Experimental results

Mg3Ca(CO3)4 (R32, huntite, 299 K) by measurement -> unit cell a = 9.498 Å, c = 7.816 Å
(NH4)3SbS4 (I-43m) by measurement -> unit cell a = 7.94 Å
BaCO3 (aragonite type (witherite), Pmcn setting) by measurement -> unit cell a = 5.313 Å, b = 8.896 Å, c = 6.428 Å
Cd3Al2Ge3O12 (Ia-3d, powder, garnet) by measurement -> unit cell a = 12.068 Å
CaTl3 (Pm-3m, ordered Cu3Au type) by measurement -> unit cell a = 4.804 Å
Li0.9Mo6O17 (monoclinic) by measurement -> unit cell a = 12.762 Å, b = 5.523 Å, c = 9.499 Å
Hf3Rh5 (orthorhombic Ge3Rh5 type) by measurement -> unit cell a = 5.58 Å, b = 10.73 Å, c = 4.25 Å
VSe2 by measurement -> unit cell a = 3.36 Å
Cu4Mo6O20 by measurement -> unit cell a = 10.071 Å, b = 9.796 Å, c = 8.052 Å
BaO (cubic) by measurement -> unit cell a = 5.534 Å
UO2F2 (R-3m, UO2F2 type) by measurement -> unit cell c = 15.66 Å
ReSi2 (distorted MoSi2 type, 298 K) by measurement -> unit cell a = 3.128 Å, b = 3.144 Å, c = 7.677 Å